Experimental results

formula & method & refractive index \\
\hline
CaSO4(H2O)0.5 (at 589 nm, α-hemihydrate, greatest principal value) & experiment & 1.584 \\
Al2SiO5 (P-1, at 589 nm, kyanite, greatest principal value) & experiment & 1.73 \\
NaCaB5O9(H2O)8 (at 589 nm, ulexite, mean index) & experiment & 1.51 \\
ZnS (polycrystal, at 2000 nm) & experiment & 2.2631 \\